Values from experiment

When MnO (Fm-3m, rock salt, Hill average of single-crystal constants, 296 K) is measured, the shear modulus is 68 GPa.
Researchers measured Sr (0 K) and found that its shear modulus is 7.8 GPa.
When SrF2 (polycrystal, cubic, isotropic average from single-crystal data, 293 K) is measured, the shear modulus is 35 GPa.
When Ca3Al2Si3O12 (grossular, garnet, 99 mol% grossular, 298 K) is measured, the shear modulus is 109 GPa.
When Si2N2O (ceramic, 99.6% dense) is measured, the shear modulus is 100 GPa.
When Si3N4 (ceramic, cutting-tool ceramic) is measured, the shear modulus is 120 GPa.
When Ir (Fm-3m, fcc, annealed, 298 K) is measured, the shear modulus is 210 GPa.
When SrSO4 (Pnma, celestine) is measured, the shear modulus is 21 GPa.
Researchers measured CoO (polycrystal, cubic, polycrystal average from single-crystal data, 293 K) and found that its shear modulus is 70 GPa.
When Ag is measured, the shear modulus is 28 GPa.
Researchers measured Fe (polycrystal, commercial purity) and found that its shear modulus is 80 GPa.
When Al (isotropic-solid value) is measured, the shear modulus is 26 GPa.